Measured properties

[measured] Ca3(PO4)2 (II, grand mean over phosphate tetrahedra, for P-O): bond length = 1.5 Å